Laboratory data

- Eu (α): melting point (lab-measured) 1100 K
- InP (F-43m): melting point (lab-measured) 1340 K
- Cd3(PO4)2: melting point (lab-measured) 1450 K
- Ir: melting point (lab-measured) 2720 K
- CdSb (Pbca, orthorhombic, congruent): melting point (lab-measured) 729 K
- Se: melting point (lab-measured) 489 K
- Po: melting point (lab-measured) 527 K
- O2 (I, triple point): melting point (lab-measured) 54 K
- Li2SO4 (β): melting point (lab-measured) 1130 K
- SiO2 (high cristobalite): melting point (lab-measured) 2000 K
- ZrC (cubic): melting point (lab-measured) 3690 K
- PbI2 (I): melting point (lab-measured) 685 K
- Ni3(PO4)2: melting point (lab-measured) 1620 K
- CrSi (incongruent (peritectic)): melting point (lab-measured) 1730 K
- NaBr (Fm-3m, NaCl structure): melting point (lab-measured) 1010 K
- GaP (F-43m, sphalerite): melting point (lab-measured) 1750 K